Values from experiment

In the laboratory, NdCo9Si2 (I41/amd, polycrystal, BaCd11-derived tetragonal, along c) shows a unit cell of c = 6.33 Å.
In the laboratory, U (β, tP30, above 662 °C) shows a unit cell of a = 10.76 Å, c = 5.65 Å.
In the laboratory, Al3Ta (I4/mmm, D022) shows a unit cell of a = 3.84 Å, c = 8.54 Å.
In the laboratory, Tm6Ni1.8Ga2.2 (I4/mcm, Y3Rh2 type) shows a unit cell of a = 11.4 Å, c = 24.49 Å.
In the laboratory, Na4BaTi2B2Si10O30 (leucosphenite) shows a unit cell of a = 9.81 Å, b = 16.85 Å, c = 7.21 Å.
In the laboratory, TiOCl (FeOCl type) shows a unit cell of a = 3.79 Å, b = 8.03 Å, c = 3.38 Å.
According to lab measurements, S4N4(SbCl6)2 has a unit cell of a = 12.78 Å, b = 12.54 Å, c = 13.55 Å.
According to lab measurements, HfN (fcc) has a unit cell of a = 4.53 Å.